Researchers measured FeCr2O4 (chromite, 298 K) and found that its standard entropy is 35 cal/(mol K).